Reported measurements

- AlSb (F-43m, 1e+16 carriers per cm³, zincblende, p-type, 300 K): hole mobility (experimental) 400 cm²/(V s)
- CuInS2 (1e+17 carriers per cm³, p-type, annealed under S or Se overpressure): hole mobility (experimental) 15 cm²/(V s)
- GaSb (highest experimental value, Hall, 300 K): hole mobility (experimental) 800 cm²/(V s)
- CoO (p-type, lightly Li-doped, 298 K): hole mobility (experimental) 0.4 cm²/(V s)